## GaAs (approximate)
Experimental results
zone-centre TO phonon: 268 cm⁻¹

## AlSb (ZnS structure)
Experimental results
zone-centre TO phonon: 318 cm⁻¹

## Ge (Fd-3m, diamond, 300 K)
Experimental results
zone-centre TO phonon: 298 cm⁻¹

## C (Fd-3m, diamond, stress-free, 298 K)
Experimental results
zone-centre TO phonon: 1330 cm⁻¹

## PbTe (temperature not stated; quoted for analysis of 6 K experiments)
Experimental results
zone-centre TO phonon: 20 cm⁻¹

## SiC (F-43m, 3C, strain-free)
Experimental results
zone-centre TO phonon: 796 cm⁻¹

## RbCl (Fm-3m, NaCl type)
Experimental results
zone-centre TO phonon: 120 cm⁻¹

## CdS0.015Se0.985 (A1, upper of two modes, along c)
Experimental results
zone-centre TO phonon: 268 cm⁻¹

## KI
Experimental results
zone-centre TO phonon: 98 cm⁻¹

## InSb (400 K)
Experimental results
zone-centre TO phonon: 178 cm⁻¹

## GaN (hexagonal, A1, undoped)
Experimental results
zone-centre TO phonon: 531 cm⁻¹

## KCl
Experimental results
zone-centre TO phonon: 146 cm⁻¹